compound & method & reflectance [%] \\
\hline
Cu3(VO4)2 (P-1, at 589 nm, mcbirneyite) & experiment & 19 \\
KCl (at 63100 nm, reststrahlen peak maximum, 298 K) & experiment & 88 \\
Cu3FeS4 (at 640 nm, idaite, R1, polarised) & experiment & 34 \\
Ni (film, at 260 nm, normal incidence, mirror coating) & experiment & 38 \\